In the laboratory, Nb2C (hexagonal, approximate) shows a melting point of 3090 °C.